Task: give the experimental result for MnAs (NiAs type, first-order transition, on cooling).
Answer: Curie temperature 313 K

Task: give the experimental result for NdFe4B4.
Answer: Curie temperature 10 K

Q: What Curie temperature has been measured for (In0.94Mn0.03Fe0.03)2O3 (ceramic, approximate, from magnetization at 1 kOe)?
A: 800 K.

Task: give the experimental result for Ba2FeReO6 (perovskite).
Answer: Curie temperature 303 K

Task: give the experimental result for La0.7Ca0.165Sr0.135MnO3 (rhombohedral, orthorhombic and rhombohedral phases coexist in sample).
Answer: Curie temperature 320 K

Q: What Curie temperature has been measured for CuRb2Br4(H2O)2?
A: 1.87 K.

Q: What Curie temperature has been measured for La0.667Sr0.333MnO3 (film, MBE film in cuprate heterostructure on SrTiO3(110))?
A: 330 K.

Task: give the experimental result for Ni50Mn25Ga23Fe2 (austenite, microwire, approximate value stated for whole Fe-doped series).
Answer: Curie temperature 390 K

Task: give the experimental result for GdTiO3.
Answer: Curie temperature 36 K

Task: give the experimental result for MnAlGe (Cu2Sb type).
Answer: Curie temperature 518 K

Task: give the experimental result for Pd2MnGe.
Answer: Curie temperature 170 K

Q: What Curie temperature has been measured for Fe3O4 (magnetite, inverse spinel)?
A: 840 K.